BiOCl (P4/nmm, powder, tetragonal, 1s, for O) was studied experimentally, and its core-level binding energy equals 530.39 eV.